Values from experiment

[experimental] Pb9Sb22S42 (P63, at 580 nm, zinkenite, R2, higher of anisotropic pair): reflectance = 41 %